Reported measurements

| composition | melting point [K], lab-measured |
|---|---|
| MgSiO3 (enstatite, metastable congruent melting) | 1834 |
| Sb2O3 | 929.15 |
| Ru2Si3 (high-temperature modification, congruent, approximate) | 2070 |
| Mg (approximate) | 922 |
| InP (F-43m, zincblende, critical analysis of literature data) | 1335 |
| Bi2Te3 | 861.7 |
| Ca2SiO4 (melts from the high-temperature solid phase) | 2403 |
| P (white) | 317.15 |
| Hf | 2510 |
| Cu (film, electrodeposited) | 1355 |
| ZrSi (Cmcm, β, Bf) | 2483 |
| Lu (α) | 1936 |
| SrHfO3 (perovskite type) | 3200 |
| In (tetragonal, A6) | 429.78 |
| Cu2S (γ) | 1403 |
| N (solid) | 63.29 |
| B | 2340 |
| Cs3LaI6 | 941 |
| NiTi (bcc) | 1585 |
| H2 (solid, tritium (T2)) | 20.65 |
| Pu2O3 (β (A), La2O3 type hexagonal) | 2358 |
| Pt (commercial purity) | 2041 |
| K2SO4 (P-3m1, β, hexagonal) | 1342 |
| YbCl2 | 981 |
| Nb | 2738 |
| P2O5 (three-dimensional framework form) | 850 |
| MgSiO3 (III) | 1850 |
| Mo2B | 2553 |
| TiCl4 | 248 |
| Fe | 1800 |
| HfN | 3573 |
| CuGaTe2 (I-42d, chalcopyrite) | 1140 |